Experiment gives Mo (polycrystal, 293 K) a shear modulus of 125.5 GPa.
Experiment gives SnS a shear modulus of 14.5 GPa.
Experiment gives Si (298 K) a shear modulus of 70 GPa.
Experiment gives Al2O3 (ceramic, 99.5% alumina, bulk density 3.85 g/cm3) a shear modulus of 144 GPa.
Experiment gives SiO2 (α-quartz, adiabatic, Hill average from single-crystal elastic constants, 293 K) a shear modulus of 44.44 GPa.
Experiment gives V (cubic, 298 K) a shear modulus of 47.41 GPa.
Experiments find that VC (Fm-3m, NaCl type) has a shear modulus of 159 GPa.
Experiment gives SiO2 (amorphous, vitreous silica, 273 K) a shear modulus of 30.966 GPa.
Experiments find that Cu0.854Zn0.146 (polycrystal, annealed wire, 293 K) has a shear modulus of 43.2 GPa.
Experiments find that AgBr (Fm-3m) has a shear modulus of 8.8 GPa.
Experiment gives Na2SO4 (thenardite, isotropic aggregate value, 298 K) a shear modulus of 22.3 GPa.
Experiment gives Ba (Im-3m, bcc, 293 K) a shear modulus of 6.46 GPa.
Experiment gives KI (Hill average of single-crystal elastic constants, 298 K) a shear modulus of 5.9 GPa.
Experiments find that Sc (P63/mmc, polycrystal, hcp) has a shear modulus of 28.8 GPa.
Experiments find that VC (polycrystal, 298 K) has a shear modulus of 163 GPa.
Experiments find that Cu (polycrystal, annealed, 293 K) has a shear modulus of 44 GPa.